Experimental results

formula & method & static permittivity \\
\hline
Bi4Ti3O12 (film, single-crystal sputtered film on Pt (001)) & experiment & 120 \\
Ba3MgTa2O9 (ceramic, microwave frequency, inverse microemulsion powder, sintered 1500 C) & experiment & 26 \\
KNbO3 (orthorhombic, unclamped, along x, 298 K) & experiment & 160 \\
CoNb2O6 (component eps11, at 5-500 kHz, along a, 298 K) & experiment & 18.4 \\
NH4H2PO4 (tetragonal, point group -42m, unclamped, in the basal plane) & experiment & 56 \\
ZnO (film, clamped (constant strain), along c) & experiment & 8.8 \\
Bi2Zn0.6667Nb1.3333O7 (film, orthorhombic, polycrystalline film fired at 750 °C) & experiment & 80 \\
SiO2 (amorphous, film, thermally grown gate dielectric) & experiment & 3.9 \\
Pb0.91La0.09Zr0.635375Ti0.342125O3 (film, 1 kHz-1 MHz, low field) & experiment & 4000 \\
HfO2 (film, solution-processed, polycrystalline, low density, annealed at 600 C) & experiment & 12.7 \\
SnO2 & experiment & 12.5 \\
KBr (bulk) & experiment & 4.78 \\
Na0.9Bi0.1Mg0.067Nb0.933O3 (ceramic) & experiment & 750 \\
BeO (ceramic, 99% beryllia microwave substrate) & experiment & 6.8 \\
SiO2 (amorphous, fused quartz, at 8.6 GHz, 523 K) & experiment & 3.7 \\
LiNbO3 (constant stress (unclamped), in the basal plane) & experiment & 82.5 \\
S (eps22, at 0.1-1 kHz, along b, 298 K) & experiment & 3.95 \\
LiTaO3 (unclamped, low frequency, along c) & experiment & 45 \\
PbZn0.2933Nb0.5867Ti0.12O3 (tetragonal perovskite, single-domain, constant stress, along c, 298 K) & experiment & 750 \\
Pb(Zn0.3183Nb0.6367)Ti0.045O3 (constant stress (free), along a) & experiment & 3099 \\
ZrO2 (film, crystalline anodic oxide film) & experiment & 23 \\
Si (high-resistivity) & experiment & 12 \\
Bi24Fe2O39 (film, annealed at 450 °C, on platinized silicon) & experiment & 113 \\
Bi12GeO20 (I23, clamped (constant strain), 300 K) & experiment & 38 \\